zinc aluminum selenide
Band-gap energy: 3.5 eV

SrZnSiSe4
Band-gap energy: 1.93 eV